formula	Young's modulus (measured) [GPa]
In (293 K)	10.4
Ti (polycrystal, typical value, isotropic, 298 K)	117